Values from experiment

By experiment, one obtains for Cd(NH2)2 (amorphous) a formation enthalpy of -58 kJ/mol. Measurements on H2MoO4(H2O) (yellow) yield a formation enthalpy of -1360 kJ/mol. By experiment, one obtains for Eu2(SeO4)3(H2O)8 (298.15 K) a formation enthalpy of -5240 kJ/mol. By experiment, one obtains for Ti0.984O0.016 (α, 298 K) a formation enthalpy of -9.6 kJ/mol. Measurements on Cr2O3 (eskolaite, 298 K) yield a formation enthalpy of -1140 kJ/mol. By experiment, one obtains for Al2O3 (R-3c, α) a formation enthalpy of -1690 kJ/mol. By experiment, one obtains for RuS2 (298 K) a formation enthalpy of -206 kJ/mol. By experiment, one obtains for K2Be(SO4)2(H2O)2 (298 K) a formation enthalpy of -3270 kJ/mol. Measurements on Sn (grey, relative to white Sn) yield a formation enthalpy of -2.1 kJ/mol. Measurements on Na2S2O3(H2O)5 (298 K) yield a formation enthalpy of -2600 kJ/mol. By experiment, one obtains for Ca3Mg(SiO4)2 (merwinite, 298.15 K) a formation enthalpy of -4540 kJ/mol. By experiment, one obtains for (NH4)2HPO4 (298 K) a formation enthalpy of -1560 kJ/mol. By experiment, one obtains for Re2O7 a formation enthalpy of -1240 kJ/mol. Measurements on SrSO4 (298 K) yield a formation enthalpy of -1450 kJ/mol. By experiment, one obtains for Mg2Pb (Fm-3m, antifluorite, 300 K) a formation enthalpy of -53 kJ/mol. By experiment, one obtains for AgF(H2O)4 a formation enthalpy of -1390 kJ/mol. Measurements on PdH0.6 yield a formation enthalpy of -12 kJ/mol. By experiment, one obtains for AuCu3 (Pm-3m, L12) a formation enthalpy of -27 kJ/mol. Measurements on Mn2(SO4)3 (amorphous, 298 K) yield a formation enthalpy of -2770 kJ/mol. By experiment, one obtains for PbCO3 (orthorhombic) a formation enthalpy of -703 kJ/mol. By experiment, one obtains for CoBr2 (298 K) a formation enthalpy of -216 kJ/mol. Measurements on RuO2 (tetragonal, 298 K) yield a formation enthalpy of -306 kJ/mol. By experiment, one obtains for Ni3C (298 K) a formation enthalpy of 38 kJ/mol. Measurements on HgO (Pnma, montroydite, 298.15 K) yield a formation enthalpy of -91 kJ/mol.